{"formula": "Na0.2Ca0.8Al1.8Si2.2O8 (at 589 nm, low-temperature plagioclase (bytownite), greatest principal value)", "source": "experimental", "refractive index": 1.6}
{"formula": "CdS (at 630 nm)", "source": "experimental", "refractive index": 2.5}
{"formula": "NH4SCN (at 589 nm, greatest principal value)", "source": "experimental", "refractive index": 1.7}
{"formula": "As40.7S59.3 (amorphous, film, at 632.8 nm, unexposed film)", "source": "experimental", "refractive index": 2.5}
{"formula": "Na2Al2Si3O10(H2O)2 (at 589 nm, tetranatrolite, along c)", "source": "experimental", "refractive index": 1.5}
{"formula": "Al4(SO4)(OH)10(H2O)10 (at 589 nm, paraluminite, middle principal value)", "source": "experimental", "refractive index": 1.5}
{"formula": "Ge (amorphous, film, after annealing, approximate, low-energy (long-wavelength) limit)", "source": "experimental", "refractive index": 4.2}
{"formula": "Ir3Si5 (film, at 619.9 nm, polycrystalline film)", "source": "experimental", "refractive index": 3.6}
{"formula": "LiNbO3 (at 310 nm, along c)", "source": "experimental", "refractive index": 2.5}
{"formula": "TiO2 (I41/amd, powder, anatase, average index, filler grade)", "source": "experimental", "refractive index": 2.5}
{"formula": "SrF2 (at 9000 nm)", "source": "experimental", "refractive index": 1.4}
{"formula": "CaF2 (at 213.86 nm, 293 K)", "source": "experimental", "refractive index": 1.5}
{"formula": "Pb3MgTa2O9 (cubic perovskite)", "source": "experimental", "refractive index": 2.5}
{"formula": "Ca3(SO3)2(SO4)(H2O)12 (R-3c, at 589 nm, orschallite, along c)", "source": "experimental", "refractive index": 1.5}
{"formula": "CsBr (at 39000 nm, 293 K)", "source": "experimental", "refractive index": 1.6}
{"formula": "KAlSi3O8 (at 589 nm, sanidine)", "source": "experimental", "refractive index": 1.5}
{"formula": "Ag3SbS3 (R3c, at 671 nm, pyrargyrite, in the basal plane)", "source": "experimental", "refractive index": 3.1}
{"formula": "Rb2Mn(SO4)2(H2O)6 (at 535 nm, greatest principal value, 298 K)", "source": "experimental", "refractive index": 1.5}
{"formula": "BaB2O4 (R3c, at 213.8 nm, β, along c)", "source": "experimental", "refractive index": 1.7}
{"formula": "BeAlSiO4(OH) (at 589 nm, euclase, mean over polarisations)", "source": "experimental", "refractive index": 1.7}
{"formula": "CdS (at 500 nm, 298 K)", "source": "experimental", "refractive index": 2.6}
{"formula": "Al2O3 (at 694.3 nm, ruby, doped with 0.05 wt% Cr2O3, in the basal plane, 298 K)", "source": "experimental", "refractive index": 1.8}
{"formula": "Li3Na3(AlF6)2 (at 589 nm)", "source": "experimental", "refractive index": 1.3}
{"formula": "HgS (at 3390 nm, trigonal (32), along c)", "source": "experimental", "refractive index": 2.9}